Experimental results

| composition | unit cell, experimental |
|---|---|
| Hg5Ga2Te8 (F-43m, ordered, 300 K) | a = 12.47 Å |
| Au0.86Sn0.14 (hP2) | a = 2.92 Å |
| Fe(NH3)6(SO3F)2 (Fm-3m, K2PtCl6 type) | a = 11.54 Å |
| CaAl2Si6O16(H2O)4 (yugawaralite) | a = 6.72 Å |
| Al6Si2O13 (mullite) | a = 7.54 Å, b = 7.67 Å, c = 2.88 Å |
| (NH4)4HP3O10 | a = 14.24 Å, b = 7.47 Å, c = 12.59 Å |
| Ca9.77Sr0.23(PO4)6Cl2 (P63/m, apatite) | a = 9.64 Å, c = 6.77 Å |
| KAlSb4 (orthorhombic) | a = 10.37 Å, b = 4.22 Å, c = 17.86 Å |